Experimental results

## Pt (for Co, 1173 to 1423 K)
Measured results
activation energy of diffusion: 310 kJ/mol

## Ag0.859Al0.141 (polycrystal, for Ag, 973 to 1123 K)
Measured results
activation energy of diffusion: 172 kJ/mol

## Na (polycrystal, for K, 273 to 365 K)
Measured results
activation energy of diffusion: 35 kJ/mol

## Fe (for Au)
Measured results
activation energy of diffusion: 227 kJ/mol